{"formula": "Pb (at 0.90 of melting temperature)", "source": "experimental", "resistivity [μΩ cm]": 40.1}
{"formula": "Al (350 K)", "source": "experimental", "resistivity [μΩ cm]": 3.305}